When Ta2C (P-3m1, α, carbon-deficient) is measured, the microindentation hardness is 810 kgf/mm².
When ZrSi2 (Cmcm, C49, 50 g load) is measured, the microindentation hardness is 1030 kgf/mm².
When Al2O3 (R-3c, corundum) is measured, the microindentation hardness is 2100 kgf/mm².
Researchers measured V5Ge3 and found that its microindentation hardness is 1415 kgf/mm².
When GaSe (P-6m2, ε, approximate value) is measured, the microindentation hardness is 8 kgf/mm².
Researchers measured BP and found that its microindentation hardness is 3200 kgf/mm².
When TiC (face-centred cubic) is measured, the microindentation hardness is 3200 kgf/mm².
When TiSi2 (orthorhombic) is measured, the microindentation hardness is 870 kgf/mm².
When HfB2 (hexagonal) is measured, the microindentation hardness is 2900 kgf/mm².
When FeO(OH) (lepidocrocite, natural mineral, mean value) is measured, the microindentation hardness is 724 kgf/mm².
When Mo2B is measured, the microindentation hardness is 2790 kgf/mm².
When VB2 (P6/mmm, AlB2 type) is measured, the microindentation hardness is 2800 kgf/mm².
Researchers measured CrSi (B20, 50 g load) and found that its microindentation hardness is 1000 kgf/mm².
When Cu8Bi12S22 (C2/m, hodrushite, average) is measured, the microindentation hardness is 200 kgf/mm².
Researchers measured Sn (β, cast, high purity) and found that its microindentation hardness is 5.3 kgf/mm².
When W2B5 (P63/mmc, D8h, hexagonal, 50 g load) is measured, the microindentation hardness is 2700 kgf/mm².
Researchers measured Al2O3 (ceramic, 1000 g load, 99.9 wt% pure, 298 K) and found that its microindentation hardness is 1550 kgf/mm².
When Cu2SnTe3 (B3) is measured, the microindentation hardness is 201 kgf/mm².
When VC (fcc, 50 g load) is measured, the microindentation hardness is 2094 kgf/mm².
Researchers measured V3B2 (tetragonal) and found that its microindentation hardness is 2280 kgf/mm².
Researchers measured V3N (8.5% N, load 50 g) and found that its microindentation hardness is 1900 kgf/mm².
When GaSb (zinc blende, 20 g load) is measured, the microindentation hardness is 469 kgf/mm².
When W (film, 298 K) is measured, the microindentation hardness is 460 kgf/mm².
When Ta3B4 (50 g load) is measured, the microindentation hardness is 3350 kgf/mm².
Researchers measured Ni2P (hexagonal) and found that its microindentation hardness is 599 kgf/mm².
When Nb0.988O0.012 (H50, oxygen dissolved in Nb wire) is measured, the microindentation hardness is 220 kgf/mm².
When NaCl is measured, the microindentation hardness is 22.1 kgf/mm².
Researchers measured V5Si3 (tetragonal, approximate) and found that its microindentation hardness is 1400 kgf/mm².
Researchers measured Sb4Te7Ge (298 K) and found that its microindentation hardness is 45 kgf/mm².
When TiC (120 g load, approximate value) is measured, the microindentation hardness is 2600 kgf/mm².
When Cr is measured, the microindentation hardness is 150 kgf/mm².
When MgO (Fm-3m, periclase) is measured, the microindentation hardness is 660 kgf/mm².